{"formula": "Sn (Fd-3m, α, density-of-states)", "source": "lab-measured", "electron mass [m_e]": 0.02}
{"formula": "Si (cubic, transverse)", "source": "lab-measured", "electron mass [m_e]": 0.19}
{"formula": "BaSnO3 (Pm-3m, film, 1.6e+19 carriers per cm³, cubic perovskite, at or below this carrier density)", "source": "lab-measured", "electron mass [m_e]": 0.19}
{"formula": "RbCl (polaron mass, low temperature)", "source": "lab-measured", "electron mass [m_e]": 1.038}
{"formula": "InP (band edge)", "source": "lab-measured", "electron mass [m_e]": 0.072}
{"formula": "SiC (6H, average perpendicular to c, in the basal plane, 300 K)", "source": "lab-measured", "electron mass [m_e]": 0.42}
{"formula": "SiC (film, 3C, n-type, epitaxial on silicon, longitudinal)", "source": "lab-measured", "electron mass [m_e]": 0.667}
{"formula": "GaP (density-of-states, X minima, including all 3 valleys)", "source": "lab-measured", "electron mass [m_e]": 1.58}
{"formula": "Si (in plane of (100) surface, lowest inversion-layer subband, transverse)", "source": "lab-measured", "electron mass [m_e]": 0.19}
{"formula": "Si (conductivity (mobility) mass)", "source": "lab-measured", "electron mass [m_e]": 0.265}
{"formula": "CuI (from emission band temperature shift)", "source": "lab-measured", "electron mass [m_e]": 0.33}
{"formula": "InAs0.82Sb0.18 (polycrystal, 3.7e+16 carriers per cm³, 300 K)", "source": "lab-measured", "electron mass [m_e]": 0.0153}
{"formula": "SiC (P63mc, 6H, in the basal plane, 298 K)", "source": "lab-measured", "electron mass [m_e]": 0.48}
{"formula": "ZnO (film, density-of-states, extrapolated to conduction-band minimum from undoped and Al-doped films)", "source": "lab-measured", "electron mass [m_e]": 0.27}
{"formula": "SiC (6H, M-L direction, along c)", "source": "lab-measured", "electron mass [m_e]": 2}
{"formula": "Si (Delta valley minimum, longitudinal)", "source": "lab-measured", "electron mass [m_e]": 0.9}